Laboratory data

| compound | static permittivity, experimental |
|---|---|
| LiNbO3 (parallel to polar axis, along c, 300 K) | 30 |
| HfO2 (film, approximate, 5 nm nominal film, high-frequency CV, corrected for 3 nm interfacial SiO2 assumed k 3.9, 298 K) | 19 |
| PbMg0.1933Nb0.3867Ti0.42O3 (tetragonal perovskite, single-domain, constant stress, along c, 298 K) | 660 |
| (K0.44Na0.52Li0.04)(Nb0.84Ta0.10Sb0.06)O3 (ceramic, textured ceramic) | 1570 |
| CaNa(PO3)3 (at 1 kHz, crystalline fiber) | 8 |
| Al2O3 (ceramic, 99.9% alumina, 1 kHz to 10 GHz, 298 K) | 10 |
| Ca0.6La0.4Ti0.6Ga0.4O3 (ceramic, microwave frequency) | 45 |
| Ba2MgSi2O7 (ceramic, at microwave frequency) | 7.2 |
| LiF (100 Hz to 10 MHz, 298 K) | 9 |
| Cu3(OH)2(CO3)2 (azurite, at 50 Hz) | 6 |
| BN | 3.9 |
| Ba3Zn0.6Co0.4NbTaO9 (ceramic, perovskite, at microwave frequency, over 95.5% dense) | 36 |
| K2CrO4 (Pnma, orthorhombic) | 7.3 |
| NaNO2 (orthorhombic, eps22, clamped, along axis 2) | 5.2 |
| La0.7167Ti0.85Al0.15O3 (ceramic, at 5.2 GHz) | 58 |
| Ba0.5La0.5Mg0.25Ti0.75O3 (ceramic, at 5.2 GHz) | 61 |
| NaCl (at audio frequency, 293 K) | 6.1 |
| Al2O3 (approximate, about 1 kHz to 1 MHz, 298 K) | 9.9 |
| Si (at 35 GHz, resistivity 10 ohm m to 1 kohm m) | 12 |
| LaAlO3 (rhombohedral) | 22 |
| Ca5Nb2Ti0.4Hf0.6O12 (ceramic, at 4.5 GHz) | 32 |
| Gd2O3 (film, cubic) | 14 |
| SrSO4 (celestite, at radio frequencies, along a) | 7.6 |
| Pb0.5Ca0.5ZrO3 (ceramic, microwave frequency) | 74 |
| AgGaS2 (tetragonal (-42m), clamped, along a) | 10 |
| Ca5Nb2TiO12 (Pnma, ceramic, orthorhombic perovskite, at microwave frequency (about 4 GHz)) | 48 |
| Se (amorphous, same from 100 Hz to 25 GHz, 298 K) | 6 |
| S (at 0.1-1 MHz, along a, 296 K) | 3.8 |
| BaTiO3 (tetragonal, clamped, in the basal plane) | 2000 |
| CsCl (Pm-3m, CsCl type) | 7.2 |
| Si3N4 (ceramic, at 1 MHz) | 7.5 |
| ZnO (clamped, in the basal plane) | 8.2 |